Measured properties

- LiIO3: density (measured) 4.5 g/cm³
- Al (grade labelled 28): density (measured) 2.7 g/cm³
- Pu (Im-3m, ε, bcc, phase stable 479 to 640 C): density (measured) 17 g/cm³
- Pt0.892Rh0.108 (thermocouple alloy, 6 wt% Rh): density (measured) 20 g/cm³
- Sn (white tin (bct)): density (measured) 7.3 g/cm³
- FeO: density (measured) 6 g/cm³
- Al2O3 (fibre): density (measured) 4 g/cm³
- K1.67Na0.33B4O5(OH)4(H2O)3 (hexagonal): density (measured) 1.8 g/cm³